Laboratory data

LaPt3.2Au0.8Ge12 (Im-3, filled skutterudite) was studied experimentally, and its superconducting temperature equals 6.3 K.
TlBa2Ca3Cu4O11 (Tl-1234, tetragonal) was studied experimentally, and its superconducting temperature equals 122 K.
YBa2Cu3O7 (nominal composition, slightly oxygen deficient) was studied experimentally, and its superconducting temperature equals 93 K.
Sr2YRu0.9Cu0.1O6 (approximate, bulk full Meissner fraction, onset is higher) was studied experimentally, and its superconducting temperature equals 23 K.